Measured properties

ZnTe (film, 6e+19 carriers per cm³, p-type, N-doped epitaxial film, 77 K) by measurement -> hole mobility 2.6 cm²/(V s)
Sn0.926Mn0.074Te (3.3e+20 carriers per cm³, p-type, low temperature (1.5-20 K)) by measurement -> hole mobility 90 cm²/(V s)